Measured properties

## W (Im-3m, bcc, 293 to 373 K)
Measured results
linear thermal expansion coefficient: 4.4 10⁻⁶/K

## NaPO3 (amorphous, metaphosphate glass)
Measured results
linear thermal expansion coefficient: 17 10⁻⁶/K

## Cr0.944Fe0.051Mn0.005 (Cr-5.5%Fe-0.5%Mn, 298 K)
Measured results
linear thermal expansion coefficient: 1 10⁻⁶/K

## ZrW2O8 (mean over range spanning order-disorder transition, 293 to 973 K)
Measured results
linear thermal expansion coefficient: -5.08 10⁻⁶/K

## GaP (298 K)
Measured results
linear thermal expansion coefficient: 5 10⁻⁶/K

## Au (fcc, 300 to 1000 K)
Measured results
linear thermal expansion coefficient: 15 10⁻⁶/K

## La0.69Sr0.30MnO3 (298 to 1373 K)
Measured results
linear thermal expansion coefficient: 12.8 10⁻⁶/K

## Ge (700 K)
Measured results
linear thermal expansion coefficient: 6.9 10⁻⁶/K

## Ca0.025Mg2Al4.05Si4.95O18 (hexagonal cordierite (indialite structure), along c, 298 to 1083 K)
Measured results
linear thermal expansion coefficient: 0.05 10⁻⁶/K

## TaC (face-centred cubic)
Measured results
linear thermal expansion coefficient: 6.61 10⁻⁶/K

## Cr (bcc, 273 to 373 K)
Measured results
linear thermal expansion coefficient: 6.6 10⁻⁶/K

## AlPO4 (cristobalite, mean linear coefficient, 1273 to 1773 K)
Measured results
linear thermal expansion coefficient: -3 10⁻⁶/K

## UO2 (Fm-3m, fluorite, 298 K)
Measured results
linear thermal expansion coefficient: 9.75 10⁻⁶/K

## LiAlO2 (γ, along c)
Measured results
linear thermal expansion coefficient: 15 10⁻⁶/K

## Gd (P63/mmc, hcp, along c)
Measured results
linear thermal expansion coefficient: 13 10⁻⁶/K

## Mg (P63/mmc, hcp, 673 K)
Measured results
linear thermal expansion coefficient: 32.5 10⁻⁶/K

## Gd3Ga5O12 (Ia-3d, garnet)
Measured results
linear thermal expansion coefficient: 8.96 10⁻⁶/K

## Na3.6Zr2Si2.6P0.4O12 (NaSICON, along c, 298 to 1273 K)
Measured results
linear thermal expansion coefficient: 28.3 10⁻⁶/K

## TaN (ε, hexagonal)
Measured results
linear thermal expansion coefficient: 3.2 10⁻⁶/K

## Co (Fm-3m, polycrystal, β (fcc), β-phase retained at room temperature, 500 K)
Measured results
linear thermal expansion coefficient: 13.4 10⁻⁶/K

## Al (200 K)
Measured results
linear thermal expansion coefficient: 19.5 10⁻⁶/K

## Na3.2Zr2Si2.2P0.8O12 (NaSICON, along c, 298 to 1273 K)
Measured results
linear thermal expansion coefficient: 11.3 10⁻⁶/K

## Cu (273 to 373 K)
Measured results
linear thermal expansion coefficient: 17.1 10⁻⁶/K

## Co0.683Fe0.311Mn0.005 (polycrystal, well-annealed, provisional evaluated values, 500 K)
Measured results
linear thermal expansion coefficient: 11.2 10⁻⁶/K

## SiO2 (amorphous, film, thermal oxide, approximate)
Measured results
linear thermal expansion coefficient: 0.35 10⁻⁶/K

## Mg (polycrystal, 99.5% purity, sintered and extruded at 200 C)
Measured results
linear thermal expansion coefficient: 30.6 10⁻⁶/K

## Mn (I4/mmm, γ, 273 to 293 K)
Measured results
linear thermal expansion coefficient: 14.7 10⁻⁶/K

## SiC (α, 100 K)
Measured results
linear thermal expansion coefficient: 0.14 10⁻⁶/K

## SiC (773 K)
Measured results
linear thermal expansion coefficient: 4.9 10⁻⁶/K

## Ca3(VO4)2 (R3c, II, trigonal, along c, 293 K)
Measured results
linear thermal expansion coefficient: 11.8 10⁻⁶/K

## Al (polycrystal, EC-0 conductor grade, annealed)
Measured results
linear thermal expansion coefficient: 23.6 10⁻⁶/K

## YBa2Cu3O7 (123, perovskite, along a)
Measured results
linear thermal expansion coefficient: 12 10⁻⁶/K